Values from experiment

## KClO3 (298 K)
Lab-measured results
standard entropy: 143.1 J/(mol K)

## Sn (white, 298.15 K)
Lab-measured results
standard entropy: 51.18 J/(mol K)

## MgTiO3 (298.15 K)
Lab-measured results
standard entropy: 74.56 J/(mol K)

## Ca2Al2SiO7 (gehlenite, 298 K)
Lab-measured results
standard entropy: 198.3 J/(mol K)

## Ca3Al2Si3O12 (grossular, 298.15 K)
Lab-measured results
standard entropy: 254 J/(mol K)

## Be (298.15 K)
Lab-measured results
standard entropy: 9.5 J/(mol K)

## Na2SeO3 (298.15 K)
Lab-measured results
standard entropy: 147.4 J/(mol K)

## CuO (tenorite, 298.15 K)
Lab-measured results
standard entropy: 42.6 J/(mol K)

## CaCO3 (aragonite, 298 K)
Lab-measured results
standard entropy: 87.99 J/(mol K)

## Ti2O3 (α, 298 K)
Lab-measured results
standard entropy: 77.27 J/(mol K)

## Pd (298.15 K)
Lab-measured results
standard entropy: 37.57 J/(mol K)

## Mo2S3 (from regression of equilibrium data, not low-temperature calorimetry, 298.15 K)
Lab-measured results
standard entropy: 114.98 J/(mol K)